Gd0.24Cu0.76 (amorphous, film, approximate, M vs T at 10 kOe) | lab-measured | Curie temperature 53 K